Reported measurements

According to lab measurements, Na14In17Cu3S35 has a band gap of 2.0 eV.
In the laboratory, InSb (300 K) shows a band gap of 0.17 eV.
In the laboratory, CdTe (band-to-band emission line, photoluminescence, 4.2 K) shows a band gap of 1.6 eV.
According to lab measurements, AgInSe2 (I-42d, chalcopyrite) has a band gap of 1.18 eV.
According to lab measurements, Al2O3 (perpendicular) has a band gap of 8.86 eV.
According to lab measurements, GaN (wurtzite, direct) has a band gap of 3.5 eV.
According to lab measurements, NaCl (Fm-3m, rock salt (B1)) has a band gap of 8.44 eV.
In the laboratory, Ga0.62In0.38P (at direct-indirect crossover, 300 K) shows a band gap of 2.18 eV.